Q: What density has been measured for (NH4)2PtBr6 (297 K)?
A: 4.265 g/cm³.

Q: What density has been measured for MgAl2O4 (Fd-3m, ceramic, spinel, theoretical density)?
A: 3.59 g/cm³.

Task: give the experimental result for Ta2AlC (211 MAX phase, theoretical density from lattice parameters).
Answer: density 11.82 g/cm³

Q: What density has been measured for NpN (Fm-3m, B1)?
A: 14.2 g/cm³.

Task: give the experimental result for Na2Pd(OH)6 (P-31m, X-ray density).
Answer: density 3.07 g/cm³

Q: What density has been measured for KFeSi2O6 (Fe-leucite, tetragonal, 298 K)?
A: 2.695 g/cm³.

Q: What density has been measured for CuSO4(H2O)5 (293 to 298 K)?
A: 2.28 g/cm³.

Task: give the experimental result for Ag0.5Pb3Sb0.5Te4 (tetragonal, calculated from X-ray cell).
Answer: density 7.834 g/cm³